Values from experiment

GaAs ((110) face, (1x1) GaAs substrate, 17 A epitaxial Ge, with Ge) was studied experimentally, and its size of the valence band offset equals 0.56 eV. Si (amorphous, film, unhydrogenated evaporated a-Si with a-Ge, with Ge) was studied experimentally, and its size of the valence band offset equals 0 eV. As measured, ZnO (polycrystal, thermally deposited CdS overlayer, with CdS) is found to have a size of the valence band offset of 1.2 eV. As measured, Ga2O3 (film, oxide grown by MBE, with GaAs, GaAs's edge is higher) is found to have a size of the valence band offset of 2.6 eV. CdS (film, electrodeposited SnS on chemical bath CdS, with SnS, SnS's edge is higher) was studied experimentally, and its size of the valence band offset equals 1.34 eV. Pr2O3 (film, with Si, Si's edge is higher) was studied experimentally, and its size of the valence band offset equals 1.1 eV. ZrO2 (with Si) was studied experimentally, and its size of the valence band offset equals 3 eV. GaAs (with AlAs) was studied experimentally, and its size of the valence band offset equals 0.63 eV. ZnSe (film, (001) face, MBE ZnSe on GaAs, Se-rich initial interface composition, with GaAs) was studied experimentally, and its size of the valence band offset equals 0.58 eV. As measured, CuInSe2 (amorphous Si on fractured CuInSe2, with Si) is found to have a size of the valence band offset of 0 eV. As measured, ZnSe (film, (001) face, MBE ZnSe on GaAs, Zn-rich initial interface composition, with GaAs) is found to have a size of the valence band offset of 1.2 eV. AlN (with GaN, along [0001]) was studied experimentally, and its size of the valence band offset equals 0.5 eV. In0.54Al0.46As (type II alignment, with InP) was studied experimentally, and its size of the valence band offset equals 0.27 eV. CuInSe2 (unoxidised interface, with CdS, CuInSe2's edge is higher) was studied experimentally, and its size of the valence band offset equals 0.9 eV. GaN (film, GaN/AlN order, SiC or Al2O3 substrate, with AlN, GaN's edge is higher) was studied experimentally, and its size of the valence band offset equals 0.6 eV. Ge ((100) face, Ge grown on c(8x2) GaAs at 425 C, with GaAs) was studied experimentally, and its size of the valence band offset equals 0.52 eV. As measured, In0.52Al0.48As (with In0.53Ga0.47As, 298 K) is found to have a size of the valence band offset of 0.194 eV. Ge (with GaAs, Ge's edge is higher) was studied experimentally, and its size of the valence band offset equals 0.52 eV. GaAs ((100) face, GaAs c(8x2) starting surface, with Ge) was studied experimentally, and its size of the valence band offset equals 0.46 eV. As measured, GaAs (with AlAs) is found to have a size of the valence band offset of 0.45 eV. As measured, Si3N4 (amorphous, film, both layers hydrogenated amorphous, approximate, with Si) is found to have a size of the valence band offset of 1.7 eV. As measured, ZnSe ((110) face, average, annealed crystalline ZnSe on GaAs(110), with GaAs, GaAs's edge is higher) is found to have a size of the valence band offset of 1.03 eV. As measured, CdTe ((100) face, ZnSe on CdTe(100), with ZnSe) is found to have a size of the valence band offset of 0.2 eV. Al2O3 (film, plasma-enhanced ALD Al2O3, with GaN) was studied experimentally, and its size of the valence band offset equals 1.8 eV. As measured, CdTe (Sn is alpha-Sn, with Sn) is found to have a size of the valence band offset of 1.1 eV. GaAs ((100) face, As-rich GaAs substrate, 14 A epitaxial Ge, with Ge) was studied experimentally, and its size of the valence band offset equals 0.6 eV. GaN (film, wurtzite, GaN grown on AlN, c-plane sapphire substrate, with AlN, GaN's edge is higher) was studied experimentally, and its size of the valence band offset equals 0.6 eV. ZnSe (Ge deposited on cleaved ZnSe, with Ge, Ge's edge is higher) was studied experimentally, and its size of the valence band offset equals 1.44 eV. As measured, ZnSe (with GaAs) is found to have a size of the valence band offset of 1.03 eV. SrTiO3 (film, epitaxial SrTiO3 on n-type Si(001), with Si, Si's edge is higher) was studied experimentally, and its size of the valence band offset equals 2 eV. Al2O3 (film, 150 C ALD Al2O3 on NO2-adsorbed hydrogen-terminated diamond, with C) was studied experimentally, and its size of the valence band offset equals 3.9 eV. CdSe (amorphous Ge on cleaved CdSe, staggered gaps, with Ge) was studied experimentally, and its size of the valence band offset equals 1.3 eV.